{"formula": "V (273 to 1473 K)", "source": "experimental", "linear thermal expansion coefficient [10⁻⁶/K]": 8.5}
{"formula": "CaCO3 (aragonite, along b, 298 K)", "source": "experimental", "linear thermal expansion coefficient [10⁻⁶/K]": 16}
{"formula": "PbI2 (along a)", "source": "experimental", "linear thermal expansion coefficient [10⁻⁶/K]": 40}
{"formula": "Pt0.552Rh0.448 (30 wt% Rh, 293 to 873 K)", "source": "experimental", "linear thermal expansion coefficient [10⁻⁶/K]": 8.8}
{"formula": "TiN (Fm-3m, rock salt)", "source": "experimental", "linear thermal expansion coefficient [10⁻⁶/K]": 9.3}
{"formula": "SiC (mean over range, 273 to 1273 K)", "source": "experimental", "linear thermal expansion coefficient [10⁻⁶/K]": 4.7}
{"formula": "In (293 K)", "source": "experimental", "linear thermal expansion coefficient [10⁻⁶/K]": 32}
{"formula": "Cu (293 to 473 K)", "source": "experimental", "linear thermal expansion coefficient [10⁻⁶/K]": 17}
{"formula": "Mo2B5 (300 to 1300 K)", "source": "experimental", "linear thermal expansion coefficient [10⁻⁶/K]": 8.6}
{"formula": "Ti3SiC2 (along c)", "source": "experimental", "linear thermal expansion coefficient [10⁻⁶/K]": 9.7}
{"formula": "LiAlSi2O6 (keatite type, along a, 293 to 1073 K)", "source": "experimental", "linear thermal expansion coefficient [10⁻⁶/K]": -3}
{"formula": "HfW2O8 (0 to 1050 K)", "source": "experimental", "linear thermal expansion coefficient [10⁻⁶/K]": -8.7}